Experimental results

| composition | unit cell, experimental |
|---|---|
| WNi4 (I4/m, β, D1a MoNi4-type) | a = 5.73 Å, c = 3.533 Å |
| Na3K(AlSiO4)4 (P63, nepheline) | a = 10.01 Å, c = 8.41 Å |
| NpF4 (ZrF4 type) | a = 12.67 Å, b = 10.62 Å, c = 8.31 Å |
| Ti2Cu3 (tP10) | a = 3.13 Å, c = 13.95 Å |
| CsAuO (I-4, tetragonal, KAgO type) | a = 10.16 Å, c = 6.17 Å |
| CaZn5 (hP6) | a = 5.42 Å |
| U3Sb4 (I-43d, Th3P4 type) | a = 9.11 Å |
| Pb2Sb2S5 (orthorhombic) | c = 11.353 Å |